Reported measurements

Q: What unit cell has been measured for Pb10Bi3As3S19 (kirkiite)?
A: a = 8.7 Å, b = 26.24 Å, c = 8.774 Å.

Task: give the experimental result for Tl0.5Pb0.5Sr2CaCu2O7.
Answer: unit cell c = 12.094 Å